Reported measurements

| composition | electron mass [m_e], lab-measured |
|---|---|
| PbTe (fcc, transverse) | 0.024 |